compound	refractive index (experimental)
PbCl2 (at 589 nm, orthorhombic, middle principal value, 298 K)	2.217
Ga(OH)3 (at 589 nm, söhngeite)	1.736
LiF (at 500 nm)	1.39
BaB2(SiO4)2 (at 589 nm, least principal value)	1.649
MgHPO4(H2O)7 (at 589 nm, phosphorrösslerite, single listed value)	1.485
TiO2 (I41/amd, at 589 nm, anatase, natural mineral, value varies, along c)	2.488
Fe2SiO4 (Pnma, at 589 nm, olivine, middle principal value)	1.865
GeO2 (P42/mnm, rutile, along c)	2.075
LiAlSiO4 (at 589 nm, β-eucryptite, along c)	1.52
Al2TiO5 (at 589 nm, orthorhombic, greatest principal value)	2.06
Ca2SiB5O9(OH)5 (at 589 nm, howlite, California specimen, least principal value)	1.583
MgO (typical value)	1.72